Task: give the experimental result for MgO (298 K).
Answer: pressure derivative of the bulk modulus 4

Task: give the experimental result for KCl (6-coordinated).
Answer: pressure derivative of the bulk modulus 5.4

Q: What pressure derivative of the bulk modulus has been measured for Fe (α (bcc))?
A: 5.5.

Task: give the experimental result for NaCl (Fm-3m, rock-salt).
Answer: pressure derivative of the bulk modulus 5.13

Task: give the experimental result for C70 (fcc, 365 K).
Answer: pressure derivative of the bulk modulus 16

Task: give the experimental result for Fe (Im-3m, α, bcc, adiabatic).
Answer: pressure derivative of the bulk modulus 5.97

Task: give the experimental result for CsBr.
Answer: pressure derivative of the bulk modulus 5.3

Task: give the experimental result for Mg2SiO4 (Imma, polycrystal, wadsleyite, adiabatic, anhydrous, 300 K).
Answer: pressure derivative of the bulk modulus 4.81

Q: What pressure derivative of the bulk modulus has been measured for FeS2 (Pnnm, marcasite, 298 K)?
A: 4.9.

Q: What pressure derivative of the bulk modulus has been measured for CaSiO3 (Pm-3m, cubic perovskite, isothermal, third-order Birch-Murnaghan fit, 300 K)?
A: 3.9.

Task: give the experimental result for Mg2SiO4 (wadsleyite, isothermal, anhydrous).
Answer: pressure derivative of the bulk modulus 3.9

Q: What pressure derivative of the bulk modulus has been measured for Al2O3 (adiabatic, 298 K)?
A: 4.19.